Experimental results

Measurements on Fe3O4 (Fd-3m, magnetite, inverse spinel) yield a melting point of 1595 °C.
Measurements on CuFeCl4 yield a melting point of 320 °C.